Q: What Young's modulus has been measured for Ca0.5Sr0.5Zr4P6O24 (ceramic)?
A: 70 GPa.

Q: What Young's modulus has been measured for SiC (ceramic, pressureless sintered, 293 K)?
A: 410 GPa.

Task: give the experimental result for Cu (electrolytic tough pitch copper, 298 K).
Answer: Young's modulus 115 GPa

Q: What Young's modulus has been measured for GeO2 (amorphous)?
A: 43 GPa.

Q: What Young's modulus has been measured for Be (hexagonal)?
A: 287 GPa.

Q: What Young's modulus has been measured for Fe (α)?
A: 207 GPa.

Task: give the experimental result for Ti3Al (polycrystal, powder metallurgy, single-phase, Ti-15.2Al, 673 K).
Answer: Young's modulus 133 GPa

Q: What Young's modulus has been measured for GaP (along [100])?
A: 103 GPa.

Q: What Young's modulus has been measured for Mo (1273 K)?
A: 269 GPa.

Q: What Young's modulus has been measured for KAlSi3O8 (orthoclase)?
A: 63 GPa.

Q: What Young's modulus has been measured for Ta (Im-3m, bcc)?
A: 189 GPa.

Q: What Young's modulus has been measured for BeO (ceramic, ceramic of density 2.80 g/cm3)?
A: 300 GPa.

Task: give the experimental result for Re (polycrystal, sintered, annealed, 293 K).
Answer: Young's modulus 466 GPa

Q: What Young's modulus has been measured for Si ((110) face, face is wafer orientation)?
A: 169 GPa.

Q: What Young's modulus has been measured for W (bcc, 293 K)?
A: 400 GPa.

Q: What Young's modulus has been measured for Gd3Sc2Ga3O12?
A: 210 GPa.

Q: What Young's modulus has been measured for V?
A: 128 GPa.

Task: give the experimental result for Al2O3 (ceramic, technical ceramic C799, density 3.7 g/cm3).
Answer: Young's modulus 300 GPa

Q: What Young's modulus has been measured for W (bulk material, not whisker)?
A: 400 GPa.

Q: What Young's modulus has been measured for Ge ((111) face)?
A: 134 GPa.

Task: give the experimental result for Ta (bcc, 298 K).
Answer: Young's modulus 188 GPa

Q: What Young's modulus has been measured for WC?
A: 715 GPa.

Q: What Young's modulus has been measured for MoS2 (monolayer, single layer, approximate, in the basal plane)?
A: 270 GPa.

Q: What Young's modulus has been measured for SrTiO3?
A: 283 GPa.

Q: What Young's modulus has been measured for C (graphene, three-layer graphene, in the basal plane)?
A: 980 GPa.

Q: What Young's modulus has been measured for Ag (293 K)?
A: 75 GPa.

Task: give the experimental result for Al (polycrystal, Hill average of single-crystal elastic constants, 173.2 K).
Answer: Young's modulus 75 GPa

Q: What Young's modulus has been measured for TiAl (P4/mmm, L1_0)?
A: 176 GPa.

Q: What Young's modulus has been measured for Al2O3 (continuous reinforcement fiber)?
A: 385 GPa.

Task: give the experimental result for Ca5(PO4)3OH (powder, apatite, synthetic, isotropic compact, extrapolated from high pressure to full density).
Answer: Young's modulus 117 GPa

Task: give the experimental result for TiB2 (ceramic, 6.0 um grain size, density 4.46 g/cm3).
Answer: Young's modulus 563 GPa

Q: What Young's modulus has been measured for SiO2 (amorphous, film, PECVD, 1.0 um thick)?
A: 60 GPa.